Reported measurements

## AlPO4(H2O)2 (variscite)
Lab-measured results
density: 2.61 g/cm³

## Ti (specific gravity 60/60 F, 289 K)
Lab-measured results
density: 4.5 g/cm³

## CaO (cubic, free lime in cement clinker)
Lab-measured results
density: 3.32 g/cm³

## K2CaU6O20(H2O)9 (Cmmm, agrinierite)
Lab-measured results
density: 5.7 g/cm³